Measured properties

Researchers measured CdTe (cubic, 77 K) and found that its elastic constant C44 is 21 GPa.
When Si (Fd-3m, diamond, lightly doped, 300 K) is measured, the elastic constant C44 is 80 GPa.
Researchers measured Cu (80 K) and found that its elastic constant C44 is 81 GPa.
Researchers measured LiF (adiabatic, 298 K) and found that its elastic constant C44 is 64 GPa.
Researchers measured Cd0.7Mn0.3Te (F-43m, zincblende) and found that its elastic constant C44 is 19 GPa.
When BaO (cubic, 298 K) is measured, the elastic constant C44 is 34 GPa.
Researchers measured TlAl(SO4)2(H2O)12 (298 K) and found that its elastic constant C44 is 8.1 GPa.
When NbO2 (low-temperature phase (distorted rutile), low temperature) is measured, the elastic constant C44 is 94 GPa.
Researchers measured Mg1.84Fe0.16SiO4 (olivine, 298 K) and found that its elastic constant C44 is 64 GPa.
Researchers measured NH4Al(SeO4)2(H2O)12 (alum) and found that its elastic constant C44 is 7.5 GPa.
When Ag0.9683Sn0.0317 (298 K) is measured, the elastic constant C44 is 46 GPa.
When InSb (F-43m, zincblende) is measured, the elastic constant C44 is 30 GPa.
When Co (P63/mmc, hcp) is measured, the elastic constant C44 is 76 GPa.
When MnO (296 K) is measured, the elastic constant C44 is 78 GPa.
When BaF2 (Fm-3m, C1, 300 K) is measured, the elastic constant C44 is 26 GPa.
When LiCl is measured, the elastic constant C44 is 25 GPa.